Band gap
- B2OsSc: 0 eV
- OsMo: 0 eV